Values from experiment

formula, source, volume thermal expansion coefficient [10⁻⁶/K]
Mg48Si34O85(OH)62 (antigorite), measured, 29.27
"SiO2 (β-quartz, 848 to 1373 K)", measured, 0
"ZrW2O8 (cubic, from lattice parameter, 402 K)", measured, -29.02
"Ga (solid, mean of several measurements)", measured, 54
"Dy2O3 (Ia-3, Mn2O3 type, 298 K)", measured, 20.4
"LiBr (Fm-3m, NaCl type, 298 K)", measured, 150
"AlI3 (mean over range, 195 to 290 K)", measured, 230
Bi2Te3 (300 K), measured, 52
"Ca2Al2SiO7 (gehlenite, 1073 K)", measured, 26
Ca3MgSi2O8 (298 K), measured, 29
"S (Fddd, alpha orthorhombic, 273 to 286 K)", measured, 137
"Fe (α (bcc), ambient pressure)", measured, 33
"MgSiO3 (ilmenite, 800 K)", measured, 26.5
Gd3Ga5O12, measured, 24
"Mg1.7Fe0.3SiO4 (olivine, 473 K)", measured, 28.3
"LaCO3F (P-62c, powder, bastnäsite, 298 K)", measured, 43.2
"KAlSi3O8 (microcline, 473 K)", measured, 22.1
SO2 (83 to 195 K), measured, 280
"FeO (crystalline, 298 K)", measured, 35
"Ca3Al2(SiO4)3 (garnet, 673 K)", measured, 23
Mg2SiO4 (forsterite), measured, 33.8
"Fe2SiO4 (Pnma, olivine, 298 K)", measured, 26
"KNO2 (mean over range, 78 to 195 K)", measured, 140
"Fe (hcp, high-pressure phase, extrapolated to zero pressure)", measured, 52.9